Values from experiment

[experimental] MnBi (P63/mmc, NiAs type, abrupt first-order transition on heating, with structural change): Curie temperature = 630 K
[experimental] Ni0.76Al0.24: Curie temperature = 50 K
[experimental] La0.65Ca0.35MnO3 (Pnma, polycrystal, orthorhombic perovskite, in 50 mT): Curie temperature = 248 K
[experimental] TbCo2B2C: Curie temperature = 6.3 K
[experimental] EuS (bulk, approximate): Curie temperature = 17 K
[experimental] Sm3Co11B4 (P6/mmm): Curie temperature = 460 K
[experimental] Fe0.69Ga1.37O3 (amorphous, film): Curie temperature = 155 K
[experimental] Ba2Ni2Fe12O22 (Y-type hexagonal ferrite): Curie temperature = 663 K
[experimental] Mn1.75Zn0.25SnO4 (Fd-3m, spinel, mean Mn valence 2.10): Curie temperature = 48 K
[experimental] MnSi (P213, B20, helical order, weak itinerant ferromagnet): Curie temperature = 29 K
[experimental] CoS1.97: Curie temperature = 122 K
[experimental] Ni55.2Mn18.6Ga26.2: Curie temperature = 317 K
[experimental] TmAl2 (powder, approximate; onset of collinear ferromagnetic phase): Curie temperature = 4 K
[experimental] U2N2Sb (tetragonal): Curie temperature = 166 K
[experimental] Ho0.4Gd0.6Al2 (in a field of 19 kOe): Curie temperature = 114 K
[experimental] Pr1.11Fe4B4: Curie temperature = 3.5 K